Measured properties

When EuTi0.6Nb0.4O3 is measured, the magnetic order is ferromagnetic.

When BaVSe3 is measured, the magnetic order is ferromagnetic.